Laboratory data

[lab-measured] Cd (hexagonal, 293 K): linear thermal expansion coefficient = 29.8 10⁻⁶/K
[lab-measured] SiO2 (quartz, along c): linear thermal expansion coefficient = 7.3 10⁻⁶/K
[lab-measured] Cu (polycrystal, oxygen-free high-conductivity copper, 99.95%, 1073 K): linear thermal expansion coefficient = 21.6 10⁻⁶/K
[lab-measured] Mo (127 um diameter fiber): linear thermal expansion coefficient = 4.9 10⁻⁶/K
[lab-measured] SiO2 (amorphous, 293 to 373 K): linear thermal expansion coefficient = 0.6 10⁻⁶/K
[lab-measured] TiO2 (P42/mnm, rutile, along c, 313 K): linear thermal expansion coefficient = 9.19 10⁻⁶/K
[lab-measured] Cu3(CO3)2(OH)2 (azurite, from principal values, along c, 298 K): linear thermal expansion coefficient = 4.97 10⁻⁶/K
[lab-measured] Rb3C60 (298 K): linear thermal expansion coefficient = 28 10⁻⁶/K